Laboratory data

PbS (enthalpy per pair of charged vacancies, from mass-action analysis, 1000 to 1200 K) by measurement -> Schottky defect formation energy 1.8 eV
RbCl (enthalpy at elevated temperatures) by measurement -> Schottky defect formation energy 2.5 eV
CsI (Pm-3m, CsCl type, per Schottky pair) by measurement -> Schottky defect formation energy 1.9 eV
CdS by measurement -> Schottky defect formation energy 2.7 eV
KCl (Fm-3m, rocksalt, quenched samples, vacancy pairs neglected) by measurement -> Schottky defect formation energy 2.4 eV
CsBr (Pm-3m, CsCl structure) by measurement -> Schottky defect formation energy 1.7 eV
KCl (analysis with Debye-Hückel interactions) by measurement -> Schottky defect formation energy 2.5 eV
TlBr (Pm-3m, CsCl structure) by measurement -> Schottky defect formation energy 1.1 eV
LaF3 (tysonite) by measurement -> Schottky defect formation energy 2.3 eV